According to lab measurements, MnB (orthorhombic, 298 K) has a density of 6.45 g/cm³. In the laboratory, AuAgTe4 (P2/c, sylvanite, calculated from cell) shows a density of 8.161 g/cm³. In the laboratory, KI (initial density of shock specimen) shows a density of 3.1 g/cm³. In the laboratory, SiC (F-43m, β (zincblende), 288 K) shows a density of 3.216 g/cm³.